Reported measurements

Pb (isotropic solid, 293 K) | experimental | transverse speed of sound 0.7 km/s
CaMg(CO3)2 (dolomite) | experimental | transverse speed of sound 4.16 km/s
CaCO3 (calcite, isotropic polycrystalline average) | experimental | transverse speed of sound 3.44 km/s
RbCoF3 (Pm-3m, cubic perovskite, Hill average of single-crystal elastic constants, 295 K) | experimental | transverse speed of sound 2.888 km/s